Values from experiment

| composition | thermal conductivity [W/(m K)], lab-measured |
|---|---|
| Ga2O3 (β, along [001]) | 17.6 |
| Al2O3 (1273 K) | 4 |
| Sm (polycrystal, 600 K) | 14 |
| Ni (at either 0 C or 20 C, 273 to 293 K) | 83.7 |
| Ni3B | 42 |
| H2 (solid, normal hydrogen, solid at melting point, 13.947 K) | 0.9 |
| BeO (ceramic, purity above 99.5%, 298 K) | 300 |
| MnB2 | 10.2 |